PtMnSb (F-43m, C1b) | lab-measured | saturation moment per atom 1.3 μB
Fe0.917Si0.083 | lab-measured | saturation moment per atom 2 μB
Ba2FeReO6 (Fm-3m, polycrystal, cubic double perovskite, low temperature) | lab-measured | saturation moment per atom 0.3 μB
Mn3Ga (I4/mmm, tetragonal D0_22, approximate value) | lab-measured | saturation moment per atom 0.25 μB
USeTe (Pnma, PbCl2 type) | lab-measured | saturation moment per atom 0.3 μB
MnAu2 (tetragonal, field-induced ferromagnetic state, fields up to 300 kOe) | lab-measured | saturation moment per atom 1.1 μB
Ni0.302Zn0.698Fe1.51Al0.49O4 (Fd-3m, ceramic, spinel, from magnetisation near 5 kOe) | lab-measured | saturation moment per atom 0.11 μB
Mn3.3Ga0.7N (Pm-3m, perovskite, 0 K) | lab-measured | saturation moment per atom 0.27 μB
Co0.874P0.126 (amorphous, per Co atom, extrapolated to 0 K, 0 K) | lab-measured | saturation moment per atom 0.88 μB
CuCr2Se4 (5 K) | lab-measured | saturation moment per atom 0.74 μB
Cu2MnAl (per Mn atom) | lab-measured | saturation moment per atom 0.88 μB
Y2Fe14B (4.2 K) | lab-measured | saturation moment per atom 1.7 μB
Fe (saturation, extrapolated to 0 K, 0 K) | lab-measured | saturation moment per atom 2.2 μB
MnFe2O4 (spinel) | lab-measured | saturation moment per atom 0.71 μB
MnFe2O4 (Fd-3m, powder, spinel, at 10 kOe, quenched from 1300 C, slight excess oxygen, 4.2 K) | lab-measured | saturation moment per atom 0.64 μB
Pr2Fe14BH5 (300 K) | lab-measured | saturation moment per atom 1.5 μB
CoFe2O4 (Fd-3m, spinel) | lab-measured | saturation moment per atom 0.56 μB
Fe3Al | lab-measured | saturation moment per atom 1.3 μB
Co2MnAl (Fm-3m, L2_1 Heusler) | lab-measured | saturation moment per atom 1 μB
Tm3Fe5O12 (Ia-3d, garnet, spontaneous moment extrapolated to 0 K, 0 K) | lab-measured | saturation moment per atom 0.05 μB
Fe (Im-3m, film, bcc, 5.8 monolayers on Ag(001), Cu/Au capped, 4 K) | lab-measured | saturation moment per atom 2.5 μB
CdTi0.2Cr1.8S4 (Fd-3m, spinel) | lab-measured | saturation moment per atom 0.75 μB
DyMn2 (Fd-3m, C15, extrapolated to infinite field, 4.2 K) | lab-measured | saturation moment per atom 2.4 μB
Co (ε) | lab-measured | saturation moment per atom 1.7 μB
Ba3Co2Fe24O41 (Z-type, 0 K) | lab-measured | saturation moment per atom 0.45 μB
Ni2MnGa | lab-measured | saturation moment per atom 1.1 μB
CrTe (low-temperature saturation value) | lab-measured | saturation moment per atom 1.2 μB
TbFe10V2 (I4/mmm, ThMn12 type, 4.2 K) | lab-measured | saturation moment per atom 0.61 μB
GdY5Fe23 (Fm-3m, powder, Th6Mn23 type, 4.2 K) | lab-measured | saturation moment per atom 1.4 μB
Ni0.802Cu0.198 (average moment per Ni atom) | lab-measured | saturation moment per atom 0.39 μB
MnBi (quenched high temperature phase, approximate, quenched bulk, at room temperature, 298 K) | lab-measured | saturation moment per atom 0.85 μB
CoS2 (Pa-3, pyrite, given as unpaired electrons per Co) | lab-measured | saturation moment per atom 0.27 μB